[lab-measured] K (293 K): density = 0.855 g/cm³
[lab-measured] EuGeS3 (P-1, triclinic, X-ray density): density = 4.24 g/cm³
[lab-measured] ZrW2O8: density = 5.08 g/cm³
[lab-measured] Al2SiO5 (sillimanite, 298 K): density = 3.241 g/cm³
[lab-measured] B (printed as specific gravity): density = 2.34 g/cm³
[lab-measured] YbPbBi2S5 (orthorhombic): density = 6.75 g/cm³
[lab-measured] Ba2NaNb5O15: density = 5.42 g/cm³
[lab-measured] Ce2S3 (type A): density = 5.15 g/cm³